Laboratory data

| compound | band gap [eV], measured |
|---|---|
| AgInSnSe4 (tetragonal) | 0.9 |